By experiment, one obtains for CdS (film, direct, sputtered 190 W, 30 min, 330 C, optical transmission and reflection, 300 K) an optical gap of 2.47 eV.